## Cu3AsS4 (298 K)
Measured results
formation enthalpy: -172.2 kJ/mol

## ZrC (298 K)
Measured results
formation enthalpy: -201.1 kJ/mol

## Ir2S3 (298.15 K)
Measured results
formation enthalpy: -210 kJ/mol

## Sb2O3 (cubic, 298 K)
Measured results
formation enthalpy: -686.2 kJ/mol

## Hg2I2 (tetragonal)
Measured results
formation enthalpy: -121 kJ/mol

## Zn(NH3)2Cl2 (orthorhombic)
Measured results
formation enthalpy: -699 kJ/mol

## NdSe (derived from atomisation enthalpy, 298.15 K)
Measured results
formation enthalpy: -409.9 kJ/mol

## PuF3 (LaF3 type)
Measured results
formation enthalpy: -1552 kJ/mol

## NH4Br (solid, 298 K)
Measured results
formation enthalpy: -271 kJ/mol

## BaS (cubic)
Measured results
formation enthalpy: -442 kJ/mol

## C (diamond, from graphite, 298 K)
Measured results
formation enthalpy: 1.88 kJ/mol

## Fe2TiO4 (ulvospinel, 298.15 K)
Measured results
formation enthalpy: -1493.8 kJ/mol

## NpBr4 (298 K)
Measured results
formation enthalpy: -771.2 kJ/mol

## Na2Ti2O5 (298 K)
Measured results
formation enthalpy: -2539.7 kJ/mol

## CdI2 (α, hexagonal, 298 K)
Measured results
formation enthalpy: -203 kJ/mol

## MgWO4 (monoclinic, 298 K)
Measured results
formation enthalpy: -1535 kJ/mol